{"formula": "KO2 (V)", "source": "experimental", "Curie-Weiss temperature [K]": -16}
{"formula": "CeNi2As2 (HT)", "source": "experimental", "Curie-Weiss temperature [K]": -6}
{"formula": "Fe2O3 (rhombohedral)", "source": "experimental", "Curie-Weiss temperature [K]": -2000}
{"formula": "MnZn3 (Pm-3m, Cu3Au type (L1_2), cubic, Curie-Weiss fit above 200 K)", "source": "experimental", "Curie-Weiss temperature [K]": 110}